Values from experiment

compound, source, effective paramagnetic moment [μB]
"SrMnF6 (R-3m, powder, BaGeF6 type, for Mn)", experimental, 3.8
"VOCl2 (for V, 113 K)", experimental, 0.95
"K3CoF6 (for Co, 300 K)", experimental, 5.53
"Ru(NH3)6(NO3)3(H2O)3 (for Ru, 292 K)", experimental, 2.17
"IrF6 (for Ir, 90 K)", experimental, 2.7
"Co0.561Ga0.439 (per Co atom on Ga site, slow-cooled, for Co)", experimental, 5.1
"K2RuCl6 (for Ru, 298 K)", experimental, 2.8
CaNiN (for Ni), experimental, 0.39
"EuHg (Pm-3m, CsCl type, for Eu)", experimental, 7.63
"Co3B2O6 (Pnnm, for Co)", experimental, 5.29
"ErNiAl (P-62m, powder, Fe2P type, for Er)", experimental, 9.8
Nd (for Nd), experimental, 3.49
"Mn0.013Cu0.987 (spin-glass alloy, clusters may enhance moment, for Mn)", experimental, 6
Ce (for Ce), experimental, 2.5
CeAl (for Ce), experimental, 2.44
"GdSb (approximate, for Gd)", experimental, 7.9
K3FeF6 (for Fe), experimental, 5.45
"SmCo2Ge2 (I4/mmm, for Sm)", experimental, 1.12
"IrF6 (for Ir, 293 K)", experimental, 2.9
"NdOs4B4 (P42/n, NdCo4B4 type, for Nd)", experimental, 3.88
Nd2PdSi3 (for Nd), experimental, 3.54
"PdF2 (P42/mnm, rutile, for Pd, 298 K)", experimental, 1.9
"Gd (α, for Gd, 363 to 634 K)", experimental, 7.97